Measured properties

In the laboratory, TaGe2 shows a microindentation hardness of 1380 kgf/mm².